Si (for Ag) by measurement -> defect level above the valence band 0.34 eV
Si (lower acceptor level of double acceptor, for Zn) by measurement -> defect level above the valence band 0.31 eV
Si (donor, charge transition +/0, for divacancy) by measurement -> defect level above the valence band 0.2 eV
Si ((111) face, upper level of amphoteric center at oxidized Si/SiO2 interface, not bulk, for Pb center (interface Si dangling bond), with SiO2) by measurement -> defect level above the valence band 0.85 eV
Si (donor, for Pt) by measurement -> defect level above the valence band 0.3 eV
Si (metastable defect, for interstitial Fe-substitutional Al pair) by measurement -> defect level above the valence band 0.2 eV
Ge (for Cr) by measurement -> defect level above the valence band 0.12 eV
GaAs (deep acceptor, Cr3+/Cr2+ transition, Ga site, approximate, for Cr) by measurement -> defect level above the valence band 0.78 eV